Reported measurements

Researchers measured Li3NiMnCoO6 (hexagonal layered, tracer diffusion, single joint fit to LixCoO2 and LixNi1/3Mn1/3Co1/3O2, x = 0.65-1, for Li) and found that its activation energy of diffusion is 0.8 eV.